| composition | thermal conductivity [W/(m K)], experimental |
|---|---|
| Al (99% Al, 291 K) | 201 |
| Bi (rhombohedral, along c, 373 K) | 4.81 |
| Zn (173 K) | 117 |
| PbTe0.999I0.001 (polycrystal, 1.4e+19 carriers per cm³, total, n-type, spark plasma sintered, 300 K) | 2.9 |
| Au (Fm-3m, fcc, 300 K) | 317 |
| LaGdZr2O7 (ceramic, corrected for porosity, 873 K) | 1.4 |
| Ta (1500 K) | 62.2 |
| C (monolayer, graphene, monolayer supported on SiO2, approximate, in the basal plane, 298 K) | 600 |
| Al (polycrystal, 99.0% pure) | 214 |
| NaCl (halite) | 5.98 |
| Ni0.889Cr0.111 (nominal binary alloy, composition converted from weight %, 373 K) | 18.9 |
| MgO (periclase, 573 K) | 28.9 |
| TiC (Fm-3m, NaCl type, 293 K) | 31 |
| Ti3Si0.5Ge0.5C2 (312 MAX phase, 298 K) | 39 |
| Mg(NO3)2(H2O)6 (328.8 K) | 0.669 |
| Re (2000 K) | 51.9 |